Values from experiment

Measurements on Ca3Mn(SO4)(CO3)(OH)6(H2O)12 (P63, jouravskite, from X-ray cell) yield a density of 1.93 g/cm³.

Measurements on Ir (fcc) yield a density of 22.56 g/cm³.

Measurements on MoSi2 (ceramic, 0 to 5% porosity) yield a density of 6.2 g/cm³.

By experiment, one obtains for Pr (P63/mmc, α, dhcp) a density of 6.773 g/cm³.

By experiment, one obtains for MgF2 (P42/mnm, sellaite, artificial material) a density of 3.148 g/cm³.

By experiment, one obtains for TiC (Fm-3m, NaCl type) a density of 4.938 g/cm³.

Measurements on Ge (from the lattice constant) yield a density of 5.35 g/cm³.

By experiment, one obtains for CaS (oldhamite, specific gravity of mineral) a density of 2.58 g/cm³.

Measurements on Na3.18Sr2.82AlSb4 (hexagonal, calculated from X-ray cell, 200 K) yield a density of 3.9 g/cm³.

Measurements on CaFe2O4 (Pnma) yield a density of 4.81 g/cm³.

By experiment, one obtains for K2CuF4 (I4/mmm) a density of 3.29 g/cm³.

By experiment, one obtains for Ba2Fe14O22 (Y-type, X-ray density) a density of 5.39 g/cm³.

By experiment, one obtains for Pm (293 K) a density of 7.141 g/cm³.

Measurements on CeSi2 (β) yield a density of 5.45 g/cm³.

Measurements on Al2SiO4F1.962(OH)0.038 (topaz) yield a density of 3.565 g/cm³.

By experiment, one obtains for ZnO (P63mc, zincite, natural mineral, specific gravity) a density of 5.7 g/cm³.